formula & method & refractive index \\
\hline
ZnS (polycrystal, at 10000 nm, CVD, standard grade) & experiment & 2.2 \\
LiAlSi2O6 (at 589 nm, β-spodumene, tetragonal, in the basal plane) & experiment & 1.5 \\
NaBeSi3O7(OH) (at 656 nm, eudidymite, middle principal value) & experiment & 1.5 \\
Al (at 436 nm) & experiment & 0.59 \\
InSb (film, at 13900 nm) & experiment & 3.9 \\
TiO2 (P42/mnm, at 687 nm, rutile, along c) & experiment & 2.8 \\
ZnSeO4(H2O)6 (at 589 nm, along c) & experiment & 1.5 \\
CrF2 (at 589 nm, middle principal value) & experiment & 1.5 \\
CsPu2Cl7 (at 589 nm) & experiment & 1.9 \\
Ca5(SiO4)2CO3 (at 589 nm, spurrite, greatest principal value) & experiment & 1.7 \\
Na2S(H2O)9 (at 589 nm, in the basal plane) & experiment & 1.5 \\
Na2SO4 (thenardite, anisotropic crystal) & experiment & 1.5 \\
Na2SO4(H2O)10 (P21/c, at 589 nm, mirabilite, middle principal value, 298 K) & experiment & 1.4 \\
Ge (at 8000 nm) & experiment & 4 \\
Si (amorphous, at 1060 nm, 298 K) & experiment & 3.6 \\
Al2O3 (R-3c, at 590 nm, corundum, sapphire, along c) & experiment & 1.8 \\
(NH4)2Mg(SO4)2(H2O)6 (at 486 nm, middle principal value) & experiment & 1.5 \\
CaF2 (fluorite) & experiment & 1.4 \\
BaSnO3 (Pm-3m, at 1000 nm, cubic perovskite, melt-grown) & experiment & 1.9 \\
K3HfF7 (at 589 nm) & experiment & 1.4 \\
Na2Ca2(SiO3)3 (at 589 nm, least principal value) & experiment & 1.6 \\
Y3Al5O12 (n_infinity, electronic long-wavelength limit) & experiment & 1.8 \\
Lu3Al5O12 (Ia-3d, at 633 nm, garnet) & experiment & 1.8 \\
Ca5(SiO4)2SO4 (Pnma, ternesite, natural mineral, greatest principal value) & experiment & 1.6 \\